Experimental results

According to lab measurements, Ga2O3 (monoclinic) has a melting point of 2080 K.
In the laboratory, Mg2SiO4 (forsterite, zero-pressure intercept of linear fit to measured melting curve) shows a melting point of 2171 K.
In the laboratory, CaAl12O19 shows a melting point of 2103 K.
According to lab measurements, LiNO3 (trigonal) has a melting point of 526.2 K.
In the laboratory, Ca shows a melting point of 1122 K.
According to lab measurements, Ga has a melting point of 302.7 K.
In the laboratory, Mo (Im-3m, bcc) shows a melting point of 2903 K.
According to lab measurements, Mn2SiO4 (solid-liquid boundary of heat capacity table) has a melting point of 1618 K.
According to lab measurements, Ni20.3Ti2.7B6 (Fm-3m, tau, Cr23C6 type, congruent) has a melting point of 1508 K.
According to lab measurements, ZnO has a melting point of 2247 K.
According to lab measurements, LiClO4(H2O)3 has a melting point of 368 K.
According to lab measurements, Ar (solid, triple point) has a melting point of 83.806 K.